Laboratory data

composition, source, unit cell
BaCl2 (orthorhombic α), experimental, "a = 7.878 Å, b = 4.714 Å, c = 9.415 Å"